Experimental results

When PbCd0.25Mn0.25Ta0.5O3 (pyrochlore type, pseudocubic) is measured, the unit cell is a = 10.55 Å.
When SrBi2Ta2O9 (ceramic, sintered at 1100 C) is measured, the unit cell is a = 5.529 Å, b = 5.513 Å, c = 25.013 Å.
When KF (cubic) is measured, the unit cell is a = 5.351 Å.
Researchers measured ZnS (SiC-type polytype, c = 18.69 A) and found that its unit cell is a = 3.813 Å, c = 18.69 Å.
When Mg0.9Al0.2Si0.9O3 (perovskite) is measured, the unit cell is a = 4.773 Å.
When PuF4 (monoclinic ZrF4 type, body-centred I2/c setting) is measured, the unit cell is a = 10.21 Å, b = 10.57 Å, c = 8.28 Å.
When Al4.053Fe0.429Si1.517O9.759 (mullite, formula from wt% analysis) is measured, the unit cell is a = 7.574 Å, b = 7.726 Å, c = 2.9 Å.
Researchers measured La4Ge3Se4S8 (rhombohedral) and found that its unit cell is a = 19.668 Å, c = 8.195 Å.
Researchers measured Ca10(OH)2(SiO4)3(SO4)3 (apatite) and found that its unit cell is a = 9.48 Å, c = 6.93 Å.
When Yb0.95Fe4Sb12 (filled skutterudite) is measured, the unit cell is a = 9.159 Å.
Researchers measured CsPbBi3Se6 (β, hexagonal, 173 K) and found that its unit cell is a = 4.213 Å, c = 25.22 Å.
Researchers measured Ti4AlN3 (hexagonal) and found that its unit cell is c = 23.385 Å.
Researchers measured CrSe (P63/mmc, NiAs type) and found that its unit cell is a = 3.684 Å, c = 6.019 Å.
When CdTe (F-43m, zincblende (B3)) is measured, the unit cell is a = 6.44 Å.
When PtGa (P213, FeSi type (B20)) is measured, the unit cell is a = 4.9 Å.
Researchers measured P4O10 (orthorhombic) and found that its unit cell is a = 8.14 Å, b = 16.3 Å, c = 5.26 Å.
Researchers measured YBa2Cu2.75Ni0.25O7 (ceramic, nominal composition, oxygen content 7-delta) and found that its unit cell is a = 3.834 Å, b = 3.877 Å, c = 11.674 Å.
Researchers measured Ar (fcc, 0 K) and found that its unit cell is a = 5.35 Å.
When MoN (hexagonal) is measured, the unit cell is a = 2.866 Å, c = 2.806 Å.
Researchers measured La2Ti2O7 (298 K) and found that its unit cell is a = 13.015 Å, b = 5.546 Å, c = 7.817 Å.
When Ca2Nb2O7 (orthorhombic layered perovskite) is measured, the unit cell is b = 5.501 Å, c = 7.692 Å.
When ZnNaPO4 (beryllonite type) is measured, the unit cell is a = 8.667 Å, b = 8.114 Å, c = 15.262 Å.
When KHCO3 (monoclinic) is measured, the unit cell is a = 15.11 Å, b = 5.67 Å, c = 3.71 Å.
Researchers measured CeO2 (fcc) and found that its unit cell is a = 5.411 Å.
When Rh13Sc57 (Im-3, disordered, as cast) is measured, the unit cell is a = 14.414 Å.
When Al0.3Ga0.7As is measured, the unit cell is a = 5.66 Å.
When CeBe1.2Al2.8 (I4/mmm, BaAl4 type) is measured, the unit cell is a = 4.18 Å, c = 10.57 Å.
When NaNbO3 (monoclinic, pseudocubic subcell, 2a.2b.2c superstructure) is measured, the unit cell is a = 3.915 Å, b = 3.88 Å, c = 3.915 Å.
Researchers measured ZrO2 (tetragonal, synthetic, tetragonal form obtained on heating to 1000 C) and found that its unit cell is a = 5.074 Å, c = 5.169 Å.
Researchers measured HfS3 (ZrSe3 type, variant A) and found that its unit cell is a = 5.092 Å, b = 3.595 Å, c = 8.967 Å.
Researchers measured La0.58Sr0.41CoO3 (cubic perovskite, bulk sample, oxygen content nominal) and found that its unit cell is a = 3.82 Å.
When CaI2 (P-3m1, CdI2 type) is measured, the unit cell is a = 4.49 Å.